formula & method & Schottky barrier for electrons [eV] \\
\hline
Si ((111) face, H-terminated n-Si, corrected value, with Hg, 85 K) & experiment & 0.3 \\